For CsAgTeS₃, the band gap is around 2.4 eV.

What is the band gap of CsOs₂O₆? It has none, as it is a metal.